Reported measurements

compound	static permittivity (experimental)
(Bi0.5Na0.5TiO3)0.93(BaTiO3)0.07 (at 1 kHz, 0.16 wt% In2O3 added)	1046
Ca0.50Pb0.50TiO3 (film, approximate, ~80 nm thick polycrystalline film, 298 K)	525
CaIn0.5Ta0.5O3 (ceramic, microwave frequency)	24
SiC (infrared Lorentz oscillator parameter)	9.72